Experimental results

compound, source, elastic constant C46 [GPa]
"BiB3O6 (α, 298 K)", experimental, -10
CaSO4(H2O)2 (gypsum), experimental, -1.55
"CaFeSi2O6 (hedenbergite, 298 K)", experimental, -10